Measured properties

compound, source, static permittivity
"SrTiO3 (approximate value, 4 K)", experimental, 20000
"Ba0.5Sr0.5TiO3 (film, at 100 kHz, film deposited at 40% OMR (oxygen mixing ratio), 298 K)", experimental, 192